In the laboratory, Zr(KPO4)2 (polycrystal, α, anhydrous, pressed disc, interlayer spacing 9.02 A, for K) shows an activation energy of ionic conduction of 20.9 kcal/mol.
According to lab measurements, CsTaWO6 (ceramic, pyrochlore-related, for Cs, 573 to 973 K) has an activation energy of ionic conduction of 18 kcal/mol.